Reported measurements

In the laboratory, Fe (293 K) shows a Young's modulus of 196 GPa.
According to lab measurements, Al2Si2O5(OH)4 (kaolinite) has a Young's modulus of 51.97 GPa.
According to lab measurements, SiC has a Young's modulus of 430 GPa.
In the laboratory, In (80 K) shows a Young's modulus of 18.4 GPa.
According to lab measurements, Mg (along c, 293 K) has a Young's modulus of 50.31 GPa.
In the laboratory, Ni (Fm-3m, fcc) shows a Young's modulus of 206 GPa.
According to lab measurements, Ca10(PO4)6(OH)2 (P63/m, film, hydroxyapatite, RF-sputtered 500-800 nm film on rough Ti, Ca/P 1.79, (002) texture, 2.5 mN load) has a Young's modulus of 147 GPa.
In the laboratory, Pd (Fm-3m, fcc) shows a Young's modulus of 121.3 GPa.